Experimental results

YBa2Cu3O7 (Y123, effective value at 100 K, anharmonicity neglected, calorimetric, 100 K) | measured | Debye temperature 466 K
Pb (fitted to heat capacity near half the Dulong-Petit value, calorimetric) | measured | Debye temperature 88 K